Measured properties

[lab-measured] CuPd (Pm-3m, CsCl type): unit cell = a = 2.956 Å
[lab-measured] ZnS (α, 300 K): unit cell = a = 3.81 Å, c = 6.26 Å
[lab-measured] Cs2Mo6S6 (P63/m): unit cell = c = 4.46 Å
[lab-measured] Ta5Ge3 (P63/mcm, D8_8): unit cell = a = 7.6 Å, c = 5.24 Å
[lab-measured] Sb2S1.05Se1.95 (powder): unit cell = a = 11.55 Å, b = 3.95 Å, c = 11.45 Å
[lab-measured] SnSm3C (Pm-3m, cubic antiperovskite): unit cell = a = 4.979 Å
[lab-measured] RbInGeSe4 (orthorhombic): unit cell = a = 17.995 Å, b = 7.691 Å, c = 12.6 Å
[lab-measured] Ni3Ta (polycrystal, orthorhombic, phase within multiphase Ni-Al-Ta alloy, dissolves about 2-3 at.% Al): unit cell = a = 5.079 Å